Measured properties

ZnCO3 (R-3c, smithsonite) | lab-measured | density 4.431 g/cm³
Be(OH)2 (P212121, behoite, measured specific gravity) | lab-measured | density 1.92 g/cm³
Mg3Bi2 (hexagonal, 298 K) | lab-measured | density 5.945 g/cm³
GeO2 | lab-measured | density 4.28 g/cm³
KAlSi3O8 (C2/m, sanidine, from X-ray cell) | lab-measured | density 2.578 g/cm³
As2O3 (arsenolite, 298 K) | lab-measured | density 3.869 g/cm³
LaCl3 (Ce-doped scintillator) | lab-measured | density 3.86 g/cm³
In2Te3 (F-43m, sphalerite, high-temperature) | lab-measured | density 5.8 g/cm³
CaAl3(PO4)(SO4)(OH)6 (R-3m, woodhouseite, X-ray density) | lab-measured | density 3.02 g/cm³
YB12 (Fm-3m, UB12 type, X-ray density) | lab-measured | density 3.442 g/cm³
YCrO3 (perovskite, from unit-cell volume) | lab-measured | density 5.746 g/cm³
CdSe (300 K) | lab-measured | density 5.75 g/cm³